Reported measurements

## PbCu(SeO4)(OH)2 (franksousaite, monoclinic, calculated from X-ray cell)
Measured results
density: 5.59 g/cm³

## BaSO4 (Pnma, barite, 298 K)
Measured results
density: 4.4 g/cm³

## K4P2O7(H2O)3 (printed as specific gravity)
Measured results
density: 2.33 g/cm³

## Rb3Sn(PSe5)(P2Se6) (monoclinic, X-ray density)
Measured results
density: 4.095 g/cm³

## GaSb (F-43m, zincblende, 300 K)
Measured results
density: 5.61 g/cm³

## HfSi (Pnma, FeB type)
Measured results
density: 10.27 g/cm³

## Al2TiO5
Measured results
density: 3.68 g/cm³

## Pb9Sb8S21 (semseyite, calculated from X-ray cell)
Measured results
density: 6.048 g/cm³

## PbWO4 (P21/c, II (wolframite type), calculated from cell)
Measured results
density: 8.45 g/cm³

## Zn3(PO4)2
Measured results
density: 3.83 g/cm³

## Hg2GeSe4 (low-temperature tetragonal, calculated from lattice parameters, 298 K)
Measured results
density: 7.223 g/cm³

## VOCl (FeOCl type, 293 K)
Measured results
density: 3.44 g/cm³

## MgAl2O4 (ceramic, spinel, listed as bulk density)
Measured results
density: 3.51 g/cm³

## KLi2BO3 (Pnma, calculated from the measured cell)
Measured results
density: 2.25 g/cm³

## Cu (fcc, solid at melting point, 1356 K)
Measured results
density: 8.35 g/cm³

## Al3(UO2)4(PO4)4(OH)5(H2O)5 (triangulite, triclinic)
Measured results
density: 3.7 g/cm³

## La6Ge3S14 (Dy6Ge2.5S14 type, X-ray density)
Measured results
density: 4.6 g/cm³

## CaBe2(PO4)2 (P21/c, hurlbutite, from X-ray cell)
Measured results
density: 2.899 g/cm³

## NaLiAl2(Al2Si2O10)(OH)2 (C2/c, ephesite-2M1)
Measured results
density: 2.97 g/cm³

## AlO(OH) (Pnma, diaspore, X-ray density)
Measured results
density: 3.38 g/cm³

## Al2Si2O5(OH)4 (kaolin)
Measured results
density: 2.65 g/cm³

## NaFeS2(H2O)2 (C2/c, erdite, calculated from X-ray cell)
Measured results
density: 2.22 g/cm³

## W2C (α)
Measured results
density: 17.2 g/cm³

## ZrSiO4 (I41/amd, zircon)
Measured results
density: 4.65 g/cm³